composition & method & diffusion prefactor D0 [cm²/s] \\
\hline
GaAs (with Q = 1.0 eV, for Au) & experiment & 0.001 \\
Ge (for O) & experiment & 0.17 \\
Al (for Cu) & experiment & 0.444 \\
Si (trace Li, for Li, 423 to 1124 K) & experiment & 0.0019 \\
Ti (Im-3m, β (bcc), for Ti) & experiment & 1 \\
Fe3O4 (for Fe, 1043 to 1473 K) & experiment & 0.25 \\
Co0.799Ni0.201 (for Co, 1363 to 1519 K) & experiment & 2.42 \\
NaCl (for Hg, 720 to 820 K) & experiment & 8.2e-05 \\
Ag3Sn (polycrystal, for Ag, 473 to 673 K) & experiment & 0.00103 \\
FeO (polycrystal, for Fe, 970 to 1270 K) & experiment & 0.118 \\
Fe0.982V0.018 (polycrystal, for Fe, 1173 to 1773 K) & experiment & 1.4 \\
LaNi5.3H6 (β, for H, 150 to 220 K) & experiment & 0.00015 \\